formula, source, refractive index
"Ca(IO3)2(H2O) (P21/c, at 589 nm, brüggenite, middle principal value)", experimental, 1.8
"NH4HSO4 (at 589 nm, orthorhombic)", experimental, 1.5
"NaCl (at 589 nm, 293 K)", experimental, 1.5
"Fe2SiO4 (at 589 nm, fayalite, least principal value)", experimental, 1.8
"Al2Si4O10(OH)2 (at 589 nm, pyrophyllite, middle principal value)", experimental, 1.6
"NaF (at 10000 nm, 293 K)", experimental, 1.2
"BaCl2(H2O)2 (at 589 nm, monoclinic, least principal value)", experimental, 1.6
"LiNbO3 (at 1e+06 nm, in the basal plane)", experimental, 6.6